Measured properties

According to lab measurements, MgAl0.3Fe1.7O4 (ceramic, furnace cooled, at 110 K, 110 K) has a saturation moment per atom of 0.13 μB.
In the laboratory, Fe3O4 shows a saturation moment per atom of 0.586 μB.
In the laboratory, DyFe10V2 (I4/mmm, ThMn12 type, 4.2 K) shows a saturation moment per atom of 0.512 μB.
According to lab measurements, Mg1.5FeSn0.5O4 (Fd-3m, spinel, 77 K) has a saturation moment per atom of 0.11 μB.
According to lab measurements, Co2CrGa (at 4.2 or 5 K) has a saturation moment per atom of 0.752 μB.
In the laboratory, Co2CrGa (Heusler) shows a saturation moment per atom of 0.752 μB.
In the laboratory, Ni (low temperature saturation) shows a saturation moment per atom of 0.606 μB.
According to lab measurements, Mn3.5Ga0.5N (Pm-3m, perovskite, 0 K) has a saturation moment per atom of 0.143 μB.